Task: give the experimental result for Pr (hexagonal).
Answer: unit cell a = 3.66 Å, c = 11.87 Å

Q: What unit cell has been measured for BaSi2O5 (orthorhombic)?
A: b = 7.69 Å.

Q: What unit cell has been measured for Ca5(PO4)3OH (apatite type, hexagonal)?
A: a = 9.42 Å, c = 6.88 Å.

Task: give the experimental result for Bi4(Ti0.97Fe0.03)3O12 (ceramic, orthorhombic).
Answer: unit cell a = 5.44 Å, b = 5.41 Å, c = 32.83 Å